Laboratory data

- Sr(Na0.5Os0.5)O3 (Fm-3m, (NH4)3FeF6 type): unit cell (experimental) a = 8.13 Å
- SmInAu (P-62m, powder, Fe2P type): unit cell (experimental) a = 7.71 Å
- Ta2C (hcp): unit cell (experimental) a = 3.097 Å
- Bi2Te2Se (R-3m, tetradymite type): unit cell (experimental) a = 4.298 Å